CaGa2S4 is known to have a bandgap of around 4.2 eV. Cr2S3 is known to have a bandgap of 0.9 eV. How wide is the bandgap in Pu3S4? It's approximately 0.5 eV. Li4GeS4 is a wide-gap material with a bandgap of 4.13 eV.